Laboratory data

- Co (solid): thermal conductivity (experimental) 96 W/(m K)
- Ag (273 K): thermal conductivity (experimental) 418.9 W/(m K)
- LiYF4 (I41/a, scheelite, along a, 300 K): thermal conductivity (experimental) 5.3 W/(m K)
- TiO2 (P42/mnm, rutile, along c, 366 K): thermal conductivity (experimental) 8.31 W/(m K)
- B4C (ceramic, pressed and sintered, density 2.32-2.5 g/cm3, 300 K): thermal conductivity (experimental) 28 W/(m K)
- Al2O3 (ceramic, 99.5% pure, density 3.90 g/cm3, 373 K): thermal conductivity (experimental) 27.2 W/(m K)
- CrB2 (298 K): thermal conductivity (experimental) 20.5 W/(m K)
- Li (350 K): thermal conductivity (experimental) 82.8 W/(m K)
- PbTe (2e+18 carriers per cm³, p-type, 373 K): thermal conductivity (experimental) 1.7 W/(m K)
- TaC (ceramic): thermal conductivity (experimental) 20 W/(m K)
- Al2O3 (ceramic, 99.7% alumina, bulk density 3.88 g/cm3, 673 K): thermal conductivity (experimental) 14.8 W/(m K)
- HfH1.62 (delta, bulk, from measured thermal diffusivity and heat capacity; same value stated for H/Hf 1.62 to 1.72, 298 K): thermal conductivity (experimental) 23 W/(m K)